Laboratory data

[lab-measured] Na2S: melting point = 1170 °C
[lab-measured] CrO3 (metastable): melting point = 197 °C
[lab-measured] GeO2 (β): melting point = 1116 °C
[lab-measured] Na2CO3: melting point = 854 °C
[lab-measured] Fe (99.98% pure): melting point = 1530 °C
[lab-measured] CoI2 (α): melting point = 515 °C
[lab-measured] S (monoclinic (β)): melting point = 119.25 °C
[lab-measured] La2Hf2O7: melting point = 2300 °C
[lab-measured] BaF2 (cubic): melting point = 1354 °C
[lab-measured] MgAl2O4 (spinel): melting point = 2150 °C
[lab-measured] Lu2SiO5 (C2/c, Ce-doped): melting point = 2150 °C
[lab-measured] Ag0.96Pd0.04: melting point = 985 °C